As measured, RbBr (Fm-3m, polycrystal, NaCl structure, Voigt-Reuss-Hill average of single-crystal constants, 298 K) is found to have a shear modulus of 6.46 GPa.
SiO2 (amorphous, fused silica, 1173 K) was studied experimentally, and its shear modulus equals 33.8 GPa.
ZnS (cubic (c-ZnS)) was studied experimentally, and its shear modulus equals 31.5 GPa.
MgO (periclase, Voigt-Reuss-Hill average, 298 K) was studied experimentally, and its shear modulus equals 130.3 GPa.
As measured, Cu (approximate value) is found to have a shear modulus of 44 GPa.
Re (polycrystal, 293 K) was studied experimentally, and its shear modulus equals 179 GPa.
La0.75Fe3CoSb12 (Im-3, skutterudite, 98% dense, 298 K) was studied experimentally, and its shear modulus equals 55 GPa.
As measured, Zn (293 K) is found to have a shear modulus of 43 GPa.
As measured, Si (along [100]) is found to have a shear modulus of 79 GPa.